Reported measurements

- Gd2(SO4)3(H2O)8 (monoclinic): monoclinic angle β (lab-measured) 102.16 °
- Nb31O77F (monoclinic): monoclinic angle β (lab-measured) 91.92 °
- Cd4SiS6 (monoclinic): monoclinic angle β (lab-measured) 110.2 °
- Hg4GeS6 (low-temperature, monoclinic): monoclinic angle β (lab-measured) 109.2 °